Experimental results

- Li (K, for Li): core-level binding energy (lab-measured) 55 eV
- Gd (3p1/2, for Gd): core-level binding energy (lab-measured) 1689 eV
- Ce (3d3/2, for Ce): core-level binding energy (lab-measured) 900 eV
- ZnO (film, 2p3/2, PLD film on silicon, for Zn): core-level binding energy (lab-measured) 1022.2 eV
- ZnFe2O4 (2p1/2, for Zn): core-level binding energy (lab-measured) 1044.6 eV
- CuO (2p, for Cu): core-level binding energy (lab-measured) 933.8 eV
- NiCl2 (2p3/2 main peak, for Ni): core-level binding energy (lab-measured) 855.3 eV
- V (2s, for V): core-level binding energy (lab-measured) 628 eV
- CoO (film, 1s, C 1s at 284.6 eV, 0.6 nm layer at MgO/Co interface, for O): core-level binding energy (lab-measured) 529.5 eV
- YBa2Cu3O6.5 (tetragonal, 2s, relative to Fermi level, for O): core-level binding energy (lab-measured) 20.5 eV
- Ni3S2 (Ni 2p3/2, for Ni): core-level binding energy (lab-measured) 854.1 eV
- TaF5 (4d5/2, for Ta): core-level binding energy (lab-measured) 231.8 eV
- Cu (3p, for Cu): core-level binding energy (lab-measured) 74 eV
- MgO (film, 1s, thin layer, C 1s at 284.6 eV, for O): core-level binding energy (lab-measured) 530.9 eV
- Li2GeS3 (powder, S 2p3/2, non-bridging sulfur, for S): core-level binding energy (lab-measured) 160.9 eV
- Au2O3 (4f7/2, for Au): core-level binding energy (lab-measured) 85.9 eV
- ZnSe (film, Zn 2p3/2, for Zn): core-level binding energy (lab-measured) 1022 eV
- La0.5Sr0.5Fe0.8Cr0.2O3 (ceramic, Sr 3d5/2, lowest-energy component from curve fit, oxygen-deficient (3-delta), for Sr): core-level binding energy (lab-measured) 131.6 eV
- KAsF6 (3d, for As): core-level binding energy (lab-measured) 47.8 eV
- FeS1.6Se0.4 (powder, 3d3/2, for Se): core-level binding energy (lab-measured) 55.8 eV
- La2O3 (1s, referenced to C 1s at 285.0 eV, for O): core-level binding energy (lab-measured) 529 eV
- Cs (4p3/2, for Cs): core-level binding energy (lab-measured) 162 eV
- Tb (4d3/2, for Tb): core-level binding energy (lab-measured) 152 eV
- Al(OH)3 (2p, for Al): core-level binding energy (lab-measured) 74.3 eV
- Co2SiO4 (2p3/2, for Co): core-level binding energy (lab-measured) 781.3 eV
- Al2O3 (Al 2p, catalyst support, used as internal standard, for Al): core-level binding energy (lab-measured) 73.5 eV
- Ga (M3 (3p3/2), for Ga): core-level binding energy (lab-measured) 103 eV
- Pr2O3 (1s, for O): core-level binding energy (lab-measured) 528.7 eV
- K2HgI4 (4f7/2, for Hg): core-level binding energy (lab-measured) 102.8 eV
- V2O5 (2p1/2, for V): core-level binding energy (lab-measured) 524 eV
- Y2O3 (3d5/2, for Y): core-level binding energy (lab-measured) 156.7 eV
- MoO2 (3d5/2, for Mo): core-level binding energy (lab-measured) 229.1 eV